Measured properties

| formula | ferroelectric Curie temperature [°C], experimental |
|---|---|
| BaTiO3 (ceramic, perovskite, semiconducting (doped), approximate, tetragonal to cubic transition) | 130 |
| Tl2Cd2(SO4)3 (cubic I to monoclinic II transition) | -145 |
| Ba0.97La0.03Ti0.97Ca0.015Mn0.015O3 (ceramic, tetragonal perovskite, broad peak, tetragonal-cubic transition) | 90 |
| Ba0.95Ca0.05Ti0.95Sn0.05O3 (ceramic, prepared by conventional ball milling) | 75 |